Experimental results

Q: What formation enthalpy has been measured for CuInTe2?
A: -107.1 kJ/mol.

Q: What formation enthalpy has been measured for SrC2 (tetragonal, 298 K)?
A: -84.5 kJ/mol.

Q: What formation enthalpy has been measured for MoO2.875 (mP62, derived from peritectic phase equilibria, 298.15 K)?
A: -727.13 kJ/mol.

Q: What formation enthalpy has been measured for Fe3C (α, 298 K)?
A: 22.594 kJ/mol.

Q: What formation enthalpy has been measured for UO3(H2O)2 (schoepite, recommended weighted average, 298.15 K)?
A: -1826.1 kJ/mol.

Task: give the experimental result for ReO3.
Answer: formation enthalpy -605.4 kJ/mol

Q: What formation enthalpy has been measured for Ga2O3?
A: -1090 kJ/mol.

Task: give the experimental result for P4H2 (298 K).
Answer: formation enthalpy 28.84 kJ/mol